Co0.23Fe0.77 (approximate composition, typical value) by measurement -> density 7980 kg/m³
Ni (approximate) by measurement -> density 8920 kg/m³